Values from experiment

formula & method & hole mobility [cm²/(V s)] \\
\hline
La0.75Sr0.11Ca0.14MnO3 (film, paramagnetic insulating state, small-polaron hopping; carrier sign inferred from divalent doping, drift, 310 K) & experiment & 0.025 \\
InAs (ZnS type) & experiment & 460 \\